Reported measurements

- Ni (commercially pure, 293 K): thermal conductivity (measured) 89 W/(m K)
- Eu8Ga16Ge30 (type I clathrate, lattice part, 10 K): thermal conductivity (measured) 0.22 W/(m K)
- MoSi2 (tetragonal): thermal conductivity (measured) 50 W/(m K)
- TiC (cubic): thermal conductivity (measured) 27 W/(m K)
- BeO (673 K): thermal conductivity (measured) 92 W/(m K)
- YAl3(BO3)4 (R32, along a): thermal conductivity (measured) 11.891 W/(m K)
- Gd2Zr2O7 (thermal barrier coating material): thermal conductivity (measured) 1.2 W/(m K)
- Mg2SiO4 (forsterite): thermal conductivity (measured) 5.12 W/(m K)